Some typical values of the band gap are 1.2 eV for zirconium(IV) selenide and 0 eV for ZrNi2Sn.